Laboratory data

formula	magnetic order (lab-measured)
YBa2Cu3O6 (for Cu)	antiferromagnetic
Pr0.82Gd0.18B4 (ferromagnetic between 7.5 and 19.0 K)	antiferromagnetic
CrSBr (ferromagnetic layers coupled antiferromagnetically along c)	antiferromagnetic
V1.98Cr0.02O3 (monoclinic, low-temperature insulating phase)	antiferromagnetic
LiMn2O4 (spinel, geometrically frustrated)	antiferromagnetic
Cs2FeF5	antiferromagnetic
CdFe2O4 (Fd-3m, normal spinel)	antiferromagnetic
Y3Ni13B2 (weak itinerant, with weak ferromagnetic component)	antiferromagnetic
LaFe4As12 (Im-3, filled skutterudite)	ferromagnetic
EuMnO3 (perovskite, weak parasitic ferromagnetism)	antiferromagnetic
RbCrCl3	antiferromagnetic
GdMnO3 (Pnma, polycrystal, perovskite)	antiferromagnetic
Zn0.984Co0.016O (film, epitaxial PLD film on (0001) sapphire)	ferromagnetic
Pb3Fe2WO9 (perovskite)	antiferromagnetic
CdCr2S4 (spinel)	ferromagnetic
BiNiO3 (P-1)	antiferromagnetic
Mn0.8Cu0.2 (γ (tetragonal, fct))	antiferromagnetic
Fe2MoO4 (inverse spinel)	ferrimagnetic
Co3C	ferromagnetic
Nd5Co21B4	ferromagnetic
Fe2O3 (R-3c, α (hematite, corundum type), canted, weak ferromagnetic moment)	antiferromagnetic
DyB2C2 (LaB2C2 type, canted with spontaneous magnetisation, coexisting with antiferroquadrupolar order)	antiferromagnetic
PrBa2Cu3O7 (orthorhombic RE-123, Pr spins, for Pr)	antiferromagnetic
Cr5S6 (ordered NiAs type, below 158 K; ferrimagnetic above)	antiferromagnetic
Co0.84Fe0.16	ferromagnetic
Sr0.73CuO2 (polycrystal)	antiferromagnetic
Mn2.4Zn0.4Sn0.2O4 (I41/amd, hausmannite type)	ferrimagnetic
BaIrO3 (5H, weak ferromagnetic metal)	ferromagnetic
Dy (hexagonal, helimagnetic between 85 and 179 K)	ferromagnetic
ErCrO3 (below spin reorientation at 9.4 K; weak ferromagnet above it)	antiferromagnetic
BiFeO3 (R3c, G-type, canted, with long-period spin cycloid)	antiferromagnetic
NdCoSi2 (Cmcm, CeNiSi2 type)	antiferromagnetic